Experimental results

Q: What Néel temperature has been measured for MnSe (lower of two listed transition temperatures)?
A: 160 K.

Q: What Néel temperature has been measured for La0.2Sr0.8MnO3 (polycrystal, C-type, first-order transition with hysteresis)?
A: 265 K.

Q: What Néel temperature has been measured for CsMnCl3(H2O)2?
A: 4.8925 K.

Q: What Néel temperature has been measured for Gd2O2S (ceramic, zero field)?
A: 5.5 K.

Task: give the experimental result for NpB2C (R-3m, polycrystal, ThB2C type).
Answer: Néel temperature 73 K

Q: What Néel temperature has been measured for BaCoO3 (hexagonal perovskite, long-range order of ferromagnetic chains)?
A: 15 K.

Q: What Néel temperature has been measured for CeB6 (zero magnetic field)?
A: 2.4 K.

Q: What Néel temperature has been measured for MgV2O4 (I41/amd, tetragonal spinel)?
A: 45 K.

Task: give the experimental result for DyRu2Si2.
Answer: Néel temperature 29 K

Task: give the experimental result for Tb1.2Mo6S8 (rhombohedral).
Answer: Néel temperature 1 K

Task: give the experimental result for MnBi2Te4 (n-type, EDS Mn0.99Bi2.00Te4.01).
Answer: Néel temperature 25.7 K

Q: What Néel temperature has been measured for MnAs0.88P0.12 (Pnma, MnP type)?
A: 220 K.

Q: What Néel temperature has been measured for Tb (hexagonal)?
A: 226 K.

Q: What Néel temperature has been measured for FeO (fcc)?
A: 198 K.

Task: give the experimental result for CoO (approximate).
Answer: Néel temperature 290 K

Q: What Néel temperature has been measured for NiS2 (TN1, onset of M1 order, fewest Ni vacancies)?
A: 38 K.

Q: What Néel temperature has been measured for NpPd3?
A: 55 K.

Q: What Néel temperature has been measured for UCu5 (approximate)?
A: 15 K.

Task: give the experimental result for MnNi.
Answer: Néel temperature 1073 K

Task: give the experimental result for UN0.99C0.01.
Answer: Néel temperature 41.1 K

Task: give the experimental result for BaCdVO(PO4)2 (in applied field of about 0.8 T).
Answer: Néel temperature 1.05 K

Q: What Néel temperature has been measured for LaMnO3 (distorted perovskite)?
A: 140 K.

Task: give the experimental result for NdMnO3 (Pnma, polycrystal, orthorhombic perovskite).
Answer: Néel temperature 76 K

Q: What Néel temperature has been measured for LiMnAs?
A: 374 K.

Q: What Néel temperature has been measured for ErMnO3 (P63cm, hexagonal)?
A: 79 K.

Q: What Néel temperature has been measured for Mn3GaN0.4 (perovskite, on cooling, first-order transition)?
A: 531 K.

Q: What Néel temperature has been measured for GdFeO3 (orthorhombic, Fe sublattice ordering, hydrothermal sample)?
A: 660 K.

Q: What Néel temperature has been measured for CoRb3Cl5?
A: 1.14 K.

Task: give the experimental result for FeF3 (HTB).
Answer: Néel temperature 110 K

Task: give the experimental result for DyFe3(BO3)4 (P3_121).
Answer: Néel temperature 39 K

Q: What Néel temperature has been measured for UPdIn (P-62m, ZrNiAl type, upper of two magnetic transitions)?
A: 21 K.

Task: give the experimental result for Er0.75Pr0.25 (polycrystal).
Answer: Néel temperature 43.4 K